Reported measurements

## Be (hexagonal close-packed, 300 K)
Experimental results
heat capacity: 16.6 J/(mol K)

## Yb (298 K)
Experimental results
heat capacity: 26.8 J/(mol K)

## TlCl (298 K)
Experimental results
heat capacity: 53 J/(mol K)

## AuCl (298 K)
Experimental results
heat capacity: 48.7 J/(mol K)

## Si3N4 (300 K)
Experimental results
heat capacity: 111 J/(mol K)

## NaBr
Experimental results
heat capacity: 51.9 J/(mol K)

## Cu0.805Zn0.195 (α (fcc), 80-20 brass by weight, 298 K)
Experimental results
heat capacity: 24.3 J/(mol K)

## Cu2O (298 K)
Experimental results
heat capacity: 62.5 J/(mol K)

## GaAs (300 K)
Experimental results
heat capacity: 46.2 J/(mol K)

## Ni (273 to 293 K)
Experimental results
heat capacity: 25.39 J/(mol K)

## K4Fe(CN)6 (298 K)
Experimental results
heat capacity: 332.21 J/(mol K)

## SrCl2 (298 K)
Experimental results
heat capacity: 79.66 J/(mol K)

## MoSe2 (298.15 K)
Experimental results
heat capacity: 70.6 J/(mol K)

## NaBH4 (298 K)
Experimental results
heat capacity: 86.78 J/(mol K)

## MnO
Experimental results
heat capacity: 46.6 J/(mol K)

## Tb (293 K)
Experimental results
heat capacity: 29 J/(mol K)

## Si (298 K)
Experimental results
heat capacity: 20.01 J/(mol K)

## Ru (293 K)
Experimental results
heat capacity: 24.6 J/(mol K)

## ZnO
Experimental results
heat capacity: 45 J/(mol K)

## C (graphite, 298 K)
Experimental results
heat capacity: 8.4 J/(mol K)

## Ag (273 K)
Experimental results
heat capacity: 25.33 J/(mol K)

## Ni4B3 (298 K)
Experimental results
heat capacity: 128.12 J/(mol K)

## CaO (298 K)
Experimental results
heat capacity: 42.12 J/(mol K)

## SnCl2 (orthorhombic)
Experimental results
heat capacity: 80.64 J/(mol K)